Experiment gives Au (polycrystal, for Sn, 970 to 1268 K) a diffusion prefactor D0 of 0.041 cm²/s. Experiments find that Zn (for Hg, in the basal plane) has a diffusion prefactor D0 of 0.073 cm²/s. Experiments find that Si (neutral vacancy component, for B) has a diffusion prefactor D0 of 0.037 cm²/s. Experiments find that Ag (fcc, for Ag) has a diffusion prefactor D0 of 0.34 cm²/s. Experiment gives Mg2SiO4 (Pnma, forsterite, 18O tracer, for O, 1548 to 1898 K) a diffusion prefactor D0 of 0.0035 cm²/s. Experiment gives GaAs (for S, 973 to 1273 K) a diffusion prefactor D0 of 1.6e-05 cm²/s. Experiment gives Ag (Sb-124 tracer, trace amounts, for Sb, 922 to 1208 K) a diffusion prefactor D0 of 0.29 cm²/s. Experiments find that Co0.433Ni0.567 (polycrystal, contains 0.1-0.2 Mg, for Ni) has a diffusion prefactor D0 of 0.69 cm²/s. Experiments find that Pu (polycrystal, ε, for Pu, 773 to 885 K) has a diffusion prefactor D0 of 0.02 cm²/s. Experiment gives SiO2 (amorphous, for H+) a diffusion prefactor D0 of 1 cm²/s. Experiments find that Si (interstitial oxygen, for O) has a diffusion prefactor D0 of 0.23 cm²/s. Experiments find that Ni (for H, 297 to 1393 K) has a diffusion prefactor D0 of 0.0064 cm²/s. Experiments find that PbS (1e+18 carriers per cm³, p-type, for Cu) has a diffusion prefactor D0 of 0.005 cm²/s. Experiment gives SiO2 (amorphous, film, Cl-implanted thermal oxide, fit to out-diffusion above 700 C, for Cl) a diffusion prefactor D0 of 2e-06 cm²/s. Experiment gives Zn0.988Al0.012 (for Zn, along c) a diffusion prefactor D0 of 0.01 cm²/s. Experiment gives Ce (Im-3m, δ (bcc, A2), for Ce, 992 to 1044 K) a diffusion prefactor D0 of 0.012 cm²/s.